[measured] MgO (undoped, high-temperature regime, for O): activation energy of diffusion = 536 kJ/mol
[measured] Fe0.688Ti0.312 (for Fe, 1123 to 1373 K): activation energy of diffusion = 278.4 kJ/mol
[measured] Nb (for P, 1573 to 2073 K): activation energy of diffusion = 215.6 kJ/mol
[measured] UO2 (Fm-3m, fluorite, low temperature, interstitialcy mechanism, for O): activation energy of diffusion = 112 kJ/mol